compound & method & unit cell \\
\hline
Ni3Sn4 (δ) & experiment & a = 12.22 Å, b = 4.061 Å, c = 5.187 Å \\
Ni50Mn34Fe3In13 (Fm-3m, L21 Heusler austenite, retained austenite in martensite, 110 K) & experiment & a = 5.955 Å \\
YBa2Cu3O6 (P4/mmm, tetragonal, 5 K) & experiment & a = 3.85 Å, c = 11.82 Å \\
P (white) & experiment & a = 18.51 Å \\
Al17Fe3Zr10 (cubic) & experiment & a = 7.46 Å \\
Ca5(PO4)3OH (apatite) & experiment & a = 9.417 Å, c = 6.881 Å \\
La0.55Ca0.3MnO3 (orthorhombic perovskite, 298 K) & experiment & a = 5.449 Å, b = 5.46 Å, c = 7.69 Å \\
PtS (P42/mmc, cooperite) & experiment & a = 3.47 Å, c = 6.1 Å \\
ZrSi2 (orthorhombic) & experiment & a = 3.721 Å \\
Sm5Co19B6 (P6/mmm, 298 K) & experiment & a = 5.101 Å, c = 16.63 Å \\
Ca10(SiO4)3(SO4)3F2 (apatite) & experiment & a = 9.43 Å, c = 6.93 Å \\
YPdIn (P-62m, Fe2P type) & experiment & a = 7.649 Å, c = 3.819 Å \\